As measured, ZrSiO4 (I41/amd, at 589 nm, zircon, average over directions) is found to have a refractive index of 1.95.

As measured, Al2O3 (at 589 nm, hexagonal, in the basal plane) is found to have a refractive index of 1.768.

As measured, CaMg(UO2)(CO3)3(H2O)12 (P21/m, at 589 nm, swartzite, greatest principal value) is found to have a refractive index of 1.54.

NH4V(SO4)2(H2O)12 (alum, cubic, green light) was studied experimentally, and its refractive index equals 1.4784.